Measured properties

compound, source, Poisson's ratio
"Nb (Im-3m, bcc, 298 K)", measured, 0.4
"InAs (stress along [010], transverse strain along [001], along [010], 300 K)", measured, 0.352